BeO (ceramic, typical technical ceramic) was studied experimentally, and its density equals 2990 kg/m³.

As measured, K (Im-3m, bcc, 293 K) is found to have a density of 870 kg/m³.

Al (298 K) was studied experimentally, and its density equals 2670 kg/m³.

As measured, Zn (approximate value) is found to have a density of 7200 kg/m³.

HgS (P3121, cinnabar) was studied experimentally, and its density equals 8170 kg/m³.

As measured, TiO2 (P42/mnm, rutile, theoretical density from unit cell) is found to have a density of 4250 kg/m³.

Na2SO4 (373 K) was studied experimentally, and its density equals 2700 kg/m³.

As measured, InSb (F-43m, zincblende, 300 K) is found to have a density of 5770 kg/m³.

C (graphite, 293 K) was studied experimentally, and its density equals 2300 kg/m³.

Lu (hexagonal) was studied experimentally, and its density equals 9840 kg/m³.

B4C (whisker) was studied experimentally, and its density equals 2520 kg/m³.

Al (298 K) was studied experimentally, and its density equals 2690 kg/m³.

As measured, TiO2 (I41/amd, anatase) is found to have a density of 3900 kg/m³.

Fe (293 K) was studied experimentally, and its density equals 7870 kg/m³.

Cd was studied experimentally, and its density equals 8600 kg/m³.

As measured, SiO2 (cristobalite, 293 K) is found to have a density of 2300 kg/m³.